Values from experiment

Experiments find that Si (for Pr, 1373 to 1553 K) has a diffusion prefactor D0 of 2.5e-07 cm²/s.